Measured properties

compound	work function (experimental) [eV]
Cs	1.9
InSb	4.6
ThO2 (oxide cathode)	2.5
C (amorphous, film, emitter film, before oxygen radical treatment)	3.6
CaO (apparent (Richardson) work function)	1.7
NiO (film, polycrystalline)	6.3
Zr	3.9
W ((311) face)	4.5
TiO2 (activated, 1750 to 2000 K)	3.9
Ba	2.4
Mo2C	4.7
Ru	4.7
Al ((110) face)	4.1
Mo (clean surface in vacuum)	4.6
Ga (mean of literature values)	4
Mo (old data)	4.3